Values from experiment

Na2TiSi4O11 (mean over SiO4 tetrahedra, for Si-O) was studied experimentally, and its bond length equals 1.6 Å.